Laboratory data

Experiments find that Pb (99.94% purity, 293 K) has a resistivity of 20.6 μΩ cm.

Experiments find that Ni (298 K) has a resistivity of 6.87 μΩ cm.

Experiment gives Pt0.947W0.053 a resistivity of 43.5 μΩ cm.

Experiment gives CoSi2 (film, cosputtered, sintered at 900 C) a resistivity of 25 μΩ cm.

Experiment gives Bi (rhombohedral, 542 K) a resistivity of 267 μΩ cm.

Experiments find that Li (conductivity, 298 K) has a resistivity of 9.35 μΩ cm.

Experiment gives CoCrFeMnNi (fcc, 300 K) a resistivity of 110 μΩ cm.

Experiment gives Co0.61Ni0.39 (electrodeposited) a resistivity of 11.6 μΩ cm.

Experiment gives TaSi2 (film) a resistivity of 40 μΩ cm.

Experiment gives LaN (cubic) a resistivity of 100 μΩ cm.

Experiments find that Pt0.697Ir0.303 has a resistivity of 35 μΩ cm.

Experiment gives Al (printed as conductivity, 293 K) a resistivity of 2.86 μΩ cm.

Experiments find that ScC has a resistivity of 274 μΩ cm.

Experiment gives U (α, 298 K) a resistivity of 30 μΩ cm.

Experiment gives Au0.1526Pd0.8474 (273 K) a resistivity of 18.86 μΩ cm.

Experiments find that C24Cs (stage 2 graphite intercalation compound, in the basal plane) has a resistivity of 8.33 μΩ cm.

Experiment gives Mo (average value for heating conductor, 1373 K) a resistivity of 34.5 μΩ cm.

Experiments find that Y (P63/mmc, hcp, in the basal plane, 300 K) has a resistivity of 71.6 μΩ cm.

Experiments find that Yb (cubic, 290 to 300 K) has a resistivity of 25 μΩ cm.

Experiments find that Al (99% purity) has a resistivity of 2.65 μΩ cm.

Experiments find that Au0.9265Cr0.0735 (2.05 mass% Cr resistance alloy, 293 K) has a resistivity of 33 μΩ cm.

Experiment gives Tl (conductivity, 273 K) a resistivity of 14.1 μΩ cm.

Experiments find that Yb (residual resistivity subtracted, 295 K) has a resistivity of 26.4 μΩ cm.

Experiment gives HfC (ceramic) a resistivity of 50 μΩ cm.

Experiments find that IrO2 (film, lowest value reached in thin films) has a resistivity of 37 μΩ cm.

Experiments find that Y (973 K) has a resistivity of 169.5 μΩ cm.

Experiment gives Au0.5Pt0.5 (quenched single-phase solid solution, approximate maximum near 50% Au) a resistivity of 43.5 μΩ cm.

Experiment gives Gd (under normal conditions) a resistivity of 131 μΩ cm.

Experiment gives Er (hcp, 298 K) a resistivity of 86 μΩ cm.

Experiment gives Pb (fcc, 293 K) a resistivity of 21 μΩ cm.

Experiments find that C (graphite, conductivity, approximate, along c, 298 K) has a resistivity of 5000 μΩ cm.

Experiments find that Cu0.6Ni0.4 (80 K) has a resistivity of 45 μΩ cm.